Measured properties

[experimental] In0.53Ga0.47As (with InP): size of the conduction band offset = 219 meV
[experimental] ZnSe (film, MBE ZnSe on n-type GaAs; varies with growth conditions, with GaAs, ZnSe's edge is higher): size of the conduction band offset = 150 meV
[experimental] GaAs (from fit to tunneling oscillation positions, with Al0.36Ga0.64As, Al0.36Ga0.64As's edge is higher, 4.2 K): size of the conduction band offset = 272 meV
[experimental] In0.52Al0.48As (approximate, low temperature, staggered type II, with InP): size of the conduction band offset = 390 meV
[experimental] ZnSe (with CdSe): size of the conduction band offset = 826 meV
[experimental] Si0.75Ge0.25 (film, SiGe compressively strained on unstrained Si, type II, heavily doped, uncertainty at least 60 meV, with Si, Si0.75Ge0.25's edge is higher): size of the conduction band offset = 20 meV